Researchers measured CdTe (F-43m, zinc blende, congruent) and found that its melting point is 1092 °C.
Researchers measured CuBr and found that its melting point is 484 °C.
Researchers measured Si (face-centered cubic) and found that its melting point is 1412 °C.
Researchers measured FeS (hexagonal) and found that its melting point is 1193 °C.
When In2O3 (cubic, approximate, within 30 K) is measured, the melting point is 1950 °C.
When Mg2Ca is measured, the melting point is 714 °C.
Researchers measured Pt0.901Au0.099 (solidus) and found that its melting point is 1710 °C.
When LiClO4 is measured, the melting point is 236 °C.